Values from experiment

formula, source, microindentation hardness [GPa]
CaF2 (fluorite), experimental, 2
HoB4 (298 K), experimental, 16.5
"Mo (Berkovich indenter, 2 N load)", experimental, 2.23
"SiO2 (quartz, indenter axis parallel to crystal main axis, load 0.49 N, along c)", experimental, 12.357
AgInSe2, experimental, 1.834
ZrB2 (hexagonal), experimental, 22.1
TaB, experimental, 31.8
"NiSi (load 0.2 N, 773 K)", experimental, 2.56